Experimental results

## CuCl (F-43m, nantokite, zincblende)
Lab-measured results
unit cell: a = 5.418 Å

## Mo3Os (Pm-3n, A15)
Lab-measured results
unit cell: a = 4.969 Å

## Cs8Ta6O19(H2O)14 (monoclinic)
Lab-measured results
unit cell: a = 10.554 Å, b = 16.149 Å, c = 11.714 Å

## K0.95Li0.05Ta0.59Nb0.41O3 (Pm-3m, cubic perovskite, 298 K)
Lab-measured results
unit cell: a = 3.984 Å

## MnSeO4 (β, ZnSO4 type)
Lab-measured results
unit cell: b = 9.131 Å

## SrO (Fm-3m, rock-salt)
Lab-measured results
unit cell: a = 5.134 Å

## ZnSe (P63mc, wurtzite)
Lab-measured results
unit cell: a = 3.996 Å, c = 6.55 Å

## ScGe2 (ZrSi2 type)
Lab-measured results
unit cell: a = 3.879 Å, b = 14.876 Å, c = 3.795 Å

## KNO2 (monoclinic)
Lab-measured results
unit cell: b = 5 Å, c = 7.325 Å

## NiBi (P63/mmc, NiAs type)
Lab-measured results
unit cell: a = 4.078 Å, c = 5.371 Å

## Fe2NiSe4 (powder, Cr3S4 type)
Lab-measured results
unit cell: a = 6.18 Å, b = 3.56 Å, c = 10.94 Å

## NaBa3Mn4Si6O19(OH)3 (strakhovite)
Lab-measured results
unit cell: a = 23.41 Å, b = 12.266 Å, c = 7.181 Å

## KAlSiO4 (kaliophilite, synthetic, 298 K)
Lab-measured results
unit cell: a = 5.18 Å, c = 8.559 Å

## Pb3GeAl10O20 (I2/m setting)
Lab-measured results
unit cell: a = 14.39 Å, b = 11.44 Å, c = 5.004 Å

## U (α, 935 K)
Lab-measured results
unit cell: a = 2.92 Å, b = 5.831 Å, c = 5.055 Å

## Sb5O7I (2MA (beta))
Lab-measured results
unit cell: a = 6.759 Å, b = 12.718 Å, c = 13.405 Å

## CuAl2Pb(SO4)2(OH)6 (osarizawaite, hexagonal setting)
Lab-measured results
unit cell: c = 17.23 Å

## Ca(UO2)2(SiO3OH)2(H2O)5 (uranophane-α)
Lab-measured results
unit cell: a = 6.665 Å, b = 7.002 Å, c = 15.909 Å

## NiO(OH) (β, CdI2 type)
Lab-measured results
unit cell: a = 2.82 Å, c = 4.85 Å

## Cd4GeS6 (monoclinic)
Lab-measured results
unit cell: a = 12.346 Å

## Fe2O3 (maghemite, cubic defect spinel)
Lab-measured results
unit cell: a = 8.32 Å

## ZnFe2O4 (Fd-3m, franklinite, spinel)
Lab-measured results
unit cell: a = 8.43 Å

## CuBiSe2 (LiFeO2 type (NaCl superstructure or random))
Lab-measured results
unit cell: a = 5.69 Å

## BaSiF6 (TlSbF6 type)
Lab-measured results
unit cell: a = 7.18 Å, c = 7.01 Å